| composition | superconducting temperature [K], experimental |
|---|---|
| MoSr2YCu2O8 (P4/mmm, polycrystal, 1212-type tetragonal, Meissner onset, oxygen content 8-delta, sample about 90% single-phase) | 38 |
| BZr (cubic) | 3.4 |
| Nb (undeformed) | 9.19 |
| Ta2PdS5 | 6 |
| K0.75Ca0.25BiO3 (cubic perovskite, approximate value) | 9 |
| Cd (film, maximum reported for thin films) | 0.9 |
| TlBa2CaCu2O7 (1212, annealed in argon at 450-500 C, oxygen content reduced) | 65 |
| CoU (B2, distorted) | 1.7 |
| Pb (transition midpoint, zero field, long-annealed) | 7.2 |
| TlSrLaCuO5 (P4/mmm, maximum value) | 40 |
| Cr3Ir (Pm-3n, Cr3Si type) | 0.78 |
| YB6 | 7.5 |
| PuCoGa5 (HoCoGa5 type) | 18.5 |
| HgBa2Ca2Cu3O8 (Hg-1223, maximum for the series) | 133 |
| NbC0.829 (Fm-3m, NaCl type) | 1.05 |
| V3Al | 11.65 |
| ErBa2Cu3O7 (orthorhombic Y123 type, oxygen content 7-x) | 92.4 |
| Tc (P63/mmc, hcp) | 7.73 |
| Bi2Sr2Ca2Cu3O10 (Bi-2223, oxygen content 10+δ) | 110 |
| YBa2Cu3O6.42 (midpoint, Cu-O chains ordered by room-temperature anneal, p = 0.073 per CuO2) | 36.2 |
| YBa2Cu3O7 (ceramic, onset, oxygen content 7-δ) | 93 |
| HoMo6S8 (upper critical temperature, reentrant superconductor) | 1.2 |
| TmBaSrCu3O7 (approximate maximum value, multiphase sample) | 88 |
| V3Si | 17.01 |
| La2CuO4.09 (diamagnetic onset at 10 mT) | 44 |
| Th7Fe3 | 1.9 |
| HoMo6S8 (Chevrel, upper transition; reentrant, normal again below about 0.7 K) | 1.8 |
| UNi2Al3 (hexagonal) | 1 |
| Mo2B (I4/mcm, θ-CuAl2 type) | 5.07 |
| V3Si (A-15, sample #39, residual resistivity 1.4 uohm cm) | 16.8 |
| GdBa2Cu3O7 (oxygen content 7-δ) | 93.6 |
| Pb0.99Tl0.01 | 7.2 |